Measured properties

In the laboratory, BF3 shows a melting point of 146.5 K. In the laboratory, WO3 shows a melting point of 1744 K. According to lab measurements, Mg2SiO4 has a melting point of 2185 K. In the laboratory, Zn2SiO4 (solid-liquid boundary of heat capacity table) shows a melting point of 1785 K. According to lab measurements, NbCl5 (monoclinic) has a melting point of 479 K. In the laboratory, BiBr3 shows a melting point of 490 K. In the laboratory, SrF2 shows a melting point of 1735 K. In the laboratory, SbF3 shows a melting point of 564 K. According to lab measurements, CuCl has a melting point of 695 K. In the laboratory, CaWO4 (I41/a, scheelite) shows a melting point of 1853 K. According to lab measurements, Ag (fcc) has a melting point of 1235 K. In the laboratory, SbCl3 shows a melting point of 347 K.